Experimental results

NH4H2PO4 (ruby laser light) by measurement -> refractive index 1.52
SiO2 (amorphous, at 650 nm, typical fused quartz, 298 K) by measurement -> refractive index 1.457
GaAs (at 9200-11800 nm) by measurement -> refractive index 3.3
KCl (at 467 nm) by measurement -> refractive index 1.5